Measured properties

When BeO (ceramic, ceramic of density 2.80, 298 to 573 K) is measured, the linear thermal expansion coefficient is 6.8 10⁻⁶/K.

When Mg2BeAl2Si6O18 (P6/mcc, polycrystal, hexagonal cordierite, average linear, crystallized from glass, 295 to 1073 K) is measured, the linear thermal expansion coefficient is 1.92 10⁻⁶/K.

Researchers measured TaC (298 to 2273 K) and found that its linear thermal expansion coefficient is 7.64 10⁻⁶/K.

Researchers measured Ti (commercial purity, 293 to 673 K) and found that its linear thermal expansion coefficient is 9.4 10⁻⁶/K.

Researchers measured P (white) and found that its linear thermal expansion coefficient is 120 10⁻⁶/K.

Researchers measured Cu (150 K) and found that its linear thermal expansion coefficient is 13.7 10⁻⁶/K.

When SiO2 (quartz, along c, 273 to 573 K) is measured, the linear thermal expansion coefficient is 9.6 10⁻⁶/K.

When AgCl is measured, the linear thermal expansion coefficient is 29.8 10⁻⁶/K.

When Sn (β (tetragonal)) is measured, the linear thermal expansion coefficient is 23 10⁻⁶/K.

Researchers measured Mg (293 to 773 K) and found that its linear thermal expansion coefficient is 29 10⁻⁶/K.

Researchers measured Lu (polycrystal, polycrystalline average calculated from measured single-crystal expansion, 900 K) and found that its linear thermal expansion coefficient is 13.6 10⁻⁶/K.

When PbSe (cubic, temperature range uncertain) is measured, the linear thermal expansion coefficient is 20.6 10⁻⁶/K.

Researchers measured RuO2 (polycrystal, 293 K) and found that its linear thermal expansion coefficient is 3.6 10⁻⁶/K.

When BeO (ceramic, dense ceramic, 298 to 572 K) is measured, the linear thermal expansion coefficient is 7.2 10⁻⁶/K.

When Al2SiO5 (Pnma, sillimanite, 298 to 1173 K) is measured, the linear thermal expansion coefficient is 6 10⁻⁶/K.

When CaCO3 (R-3c, calcite, along a, 297 to 1173 K) is measured, the linear thermal expansion coefficient is -2.8 10⁻⁶/K.

When Al2O3 (along c, 273 to 500 K) is measured, the linear thermal expansion coefficient is 6.86 10⁻⁶/K.

When Nb (373 K) is measured, the linear thermal expansion coefficient is 7.1 10⁻⁶/K.

Researchers measured Mg (800 K) and found that its linear thermal expansion coefficient is 35.6 10⁻⁶/K.

Researchers measured La0.8Sr0.2Fe0.8Cr0.2O3 (rounded value, listed for 800 °C under reducing conditions) and found that its linear thermal expansion coefficient is 12 10⁻⁶/K.

When Bi12GeO20 (cubic) is measured, the linear thermal expansion coefficient is 16.8 10⁻⁶/K.

Researchers measured CaHfO3 (orthorhombic, 873 to 1573 K) and found that its linear thermal expansion coefficient is 12.1 10⁻⁶/K.

When Sn19.3Cu1.7Zn3P19.9I8 (clathrate) is measured, the linear thermal expansion coefficient is 10 10⁻⁶/K.

Researchers measured Al2O3 (R-3c, ruby, lightly Cr-doped, along c) and found that its linear thermal expansion coefficient is 7.15 10⁻⁶/K.